Band gap
- La2SnSe5: 1.65 eV
- PbSnF4: 3.5 eV
- Cs2SnI3Br3: 1.43 eV
- Bi2Sn2O7: 2.75 eV
- Li2ZnSnSe4: 2.0 eV
- Ce3Sn7: 0 eV